Laboratory data

AlP (zincblende, indirect, T up to about 10 K, 10 K) | measured | band gap 2.53 eV
ZnS (300 K) | measured | band gap 3.66 eV
SiO2 (300 K) | measured | band gap 9.0 eV
Cu2MnGeS4 (film) | measured | band gap 1.7 eV